Values from experiment

CsNH2 (Pm-3m, β) by measurement -> unit cell a = 4.063 Å